Measured properties

## Y3Al5O12
Experimental results
Knoop hardness: 12.8 GPa

## TaN (hexagonal)
Experimental results
Knoop hardness: 10.3 GPa

## Al2O3 (hexagonal, maximum over indenter orientations and crystal faces)
Experimental results
Knoop hardness: 18 GPa

## TiB2 (hexagonal, load 0.1 kgf)
Experimental results
Knoop hardness: 27 GPa